As measured, Si (fit at T near theta/2, calorimetric) is found to have a Debye temperature of 630 K. As measured, WSi2 (from fit to resistivity curve, along [110], resistivity) is found to have a Debye temperature of 568 K. As measured, Mg (calorimetric, 0 K) is found to have a Debye temperature of 396 K. As measured, Au (Debye fit where heat capacity is half the Dulong-Petit value, calorimetric) is found to have a Debye temperature of 170 K.